- PbSnS3 (orthorhombic): band gap (measured) 1.1 eV